Experimental results

formula, source, melting point [K]
Mg2SiO4 (forsterite), experimental, 2171
HSO3Cl, experimental, 193.15
NiCl2, experimental, 1300.8
Cd (IPTS-68 scale), experimental, 594.26
Rh (fcc), experimental, 2230
Dy (cubic), experimental, 1682
La2Si2O7 (incongruent), experimental, 2020
TiO2, experimental, 2111
Cs2SO4 (I), experimental, 1278
HfO2 (cubic), experimental, 3073
ZrO2 (I), experimental, 2979
"CdAs2 (maximum melting temperature, slightly As-deficient (66.660 at.% As))", experimental, 900.5
Mg2Pb (Fm-3m), experimental, 828
"Al6Si2O13 (ceramic, mullite)", experimental, 2122
"Tl9BiTe6 (I4/mcm, tetragonal, Tl5Te3 type)", experimental, 813
LaF3, experimental, 1760